Values from experiment

[experimental] TiN (approximate): melting point = 2940 °C
[experimental] SeO2 (in closed tube): melting point = 340 °C
[experimental] Ga13K3 (incongruent): melting point = 510 °C
[experimental] Na2Ca2Si3O9 (congruent): melting point = 1284 °C
[experimental] CdSe: melting point = 1300 °C
[experimental] Au: melting point = 1064 °C
[experimental] WC (P-6m2, WC type): melting point = 2785 °C
[experimental] ZrO2 (approximate): melting point = 2715 °C
[experimental] Rh0.331Co0.669: melting point = 1490 °C
[experimental] SrUO4: melting point = 1799 °C
[experimental] Na2SiO3(H2O)9: melting point = 47.2 °C
[experimental] K2SO4: melting point = 1067 °C
[experimental] W: melting point = 3438 °C
[experimental] Cd4GeS6 (incongruent): melting point = 1064 °C
[experimental] CrO3: melting point = 195 °C
[experimental] NaBrO3 (cubic): melting point = 381 °C
[experimental] Mg(NO3)2(H2O)2 (congruent): melting point = 130.9 °C
[experimental] BeBr2: melting point = 487.8 °C
[experimental] POCl2Br: melting point = 11 °C
[experimental] Pd: melting point = 1553 °C
[experimental] NbC0.95 (Fm-3m, NaCl type): melting point = 3500 °C
[experimental] Na2HPO4(H2O)12 (monoclinic): melting point = 34.6 °C
[experimental] Li: melting point = 180.1 °C
[experimental] SiCl(NCO)3: melting point = -35 °C
[experimental] Li2Si: melting point = 752 °C
[experimental] LiTl (congruent): melting point = 520 °C
[experimental] COSe: melting point = -124.4 °C
[experimental] TcF5 (orthorhombic): melting point = 50 °C
[experimental] SrAl2O4 (P21, monoclinic, beta-tridymite type): melting point = 1960 °C
[experimental] ZnTeO3: melting point = 780 °C
[experimental] Nb0.4956Re0.0088C0.4956 (δ): melting point = 3200 °C
[experimental] Rh0.901Ni0.099: melting point = 1830 °C